## Nb (291 to 1073 K)
Measured results
linear thermal expansion coefficient: 7.85 10⁻⁶/K